Measured properties

[experimental] Si (Berkovich unloading, Poisson's ratio assumed 0.17, 298 K): Young's modulus = 180.2 GPa
[experimental] Mg2Si: Young's modulus = 105 GPa
[experimental] Mg80Ce10Ni10 (amorphous, 298 K): Young's modulus = 50.2 GPa
[experimental] Ti2AlN (film, monocrystalline (001) film on MgO(111)): Young's modulus = 270 GPa
[experimental] Cu (annealed, 73 K): Young's modulus = 137 GPa
[experimental] SiC (ceramic, α, pressureless sintered, 3.10 g/cm3): Young's modulus = 410 GPa
[experimental] Al2O3 (ceramic, 99.7% alumina, bulk density 3.88 g/cm3): Young's modulus = 366 GPa
[experimental] C (Fd-3m, diamond, from measured elastic constants, along [100]): Young's modulus = 1053 GPa
[experimental] Ni (298 K): Young's modulus = 220 GPa
[experimental] Fe0.978V0.022 (minor C, Si, Mn, 0.27% Ni impurities, 298 K): Young's modulus = 215.26 GPa
[experimental] ZnS: Young's modulus = 75 GPa
[experimental] Sc: Young's modulus = 79 GPa
[experimental] WC: Young's modulus = 708.8 GPa
[experimental] Cu (298 K): Young's modulus = 110 GPa
[experimental] Ti (polycrystal, commercial purity, as-supplied): Young's modulus = 116.2 GPa
[experimental] Al (film, evaporated film): Young's modulus = 69 GPa
[experimental] CrN (film, fcc, single layer on steel substrate): Young's modulus = 217 GPa
[experimental] Cu (unannealed, 283 K): Young's modulus = 119.64 GPa
[experimental] Mg (polycrystal, 99.98% Mg, heat treated): Young's modulus = 45 GPa
[experimental] Fe80B20 (amorphous, magnetically saturated, 298 K): Young's modulus = 166 GPa
[experimental] Cu (polycrystal, wrought, oxygen-free, annealed, 298 K): Young's modulus = 117 GPa
[experimental] W (fiber): Young's modulus = 413 GPa
[experimental] Mg85Y10Cu5 (amorphous, rapidly quenched ribbon): Young's modulus = 44 GPa
[experimental] Al8.2Cr8.2Si8.2Ti8.2V8.2N59 (Fm-3m, film, NaCl type fcc): Young's modulus = 300 GPa